According to lab measurements, Nb (mean over 0 to 100 C, 273 to 373 K) has a heat capacity of 25.1 J/(mol K).

In the laboratory, ZnI2 (298 K) shows a heat capacity of 65.69 J/(mol K).

According to lab measurements, PbO (mean over temperature range, 289 to 373 K) has a heat capacity of 45.8 J/(mol K).

In the laboratory, U4O9 (298 K) shows a heat capacity of 293.54 J/(mol K).